Experiments find that GaAs (extrapolated to 0 K, Varshni fit, 0 K) has a band gap of 1.52 eV. Experiments find that CoAsS (cobaltite) has a band gap of 0.5 eV.